Values from experiment

CdTe (F-43m, zincblende, along [110]) | measured | longitudinal speed of sound 3.34 km/s
Ho | measured | longitudinal speed of sound 3.21 km/s
CaGeO3 (perovskite, isotropic aggregate value) | measured | longitudinal speed of sound 8.15 km/s
Mg0.4Fe1.6SiO4 (Pnma, polycrystal, olivine structure, bulk density 4.17 g/cm3) | measured | longitudinal speed of sound 7.26 km/s
H2O (hexagonal ice) | measured | longitudinal speed of sound 3.99 km/s
LiGaO2 (along c) | measured | longitudinal speed of sound 6.3 km/s
U (polycrystal, 293 K) | measured | longitudinal speed of sound 3.4 km/s
Al2O3 | measured | longitudinal speed of sound 10.9 km/s